Measured properties

According to lab measurements, GaAs (8.6e+15 carriers per cm³, p-type, compensated, neutron-transmutation doped, annealed 830 C, Hall, 298 K) has a hole mobility of 242 cm²/(V s). In the laboratory, AlSb (F-43m, zincblende, 300 K) shows a hole mobility of 420 cm²/(V s). In the laboratory, Si (Fd-3m, diamond, high purity, drift, 300 K) shows a hole mobility of 500 cm²/(V s). In the laboratory, C (Fd-3m, film, 3e+16 carriers per cm³, diamond, B-doped polycrystalline CVD film, Hall) shows a hole mobility of 33.3 cm²/(V s).